Task: give the experimental result for MgHBO3 (C2221, szaibelyite, 293 K).
Answer: density 2.65 g/cm³

Q: What density has been measured for GaN (hexagonal)?
A: 6.07 g/cm³.